Measured properties

Task: give the experimental result for CdF2 (Fm-3m, fluorite).
Answer: zone-centre LO phonon 381 cm⁻¹

Task: give the experimental result for AgBr.
Answer: zone-centre LO phonon 135 cm⁻¹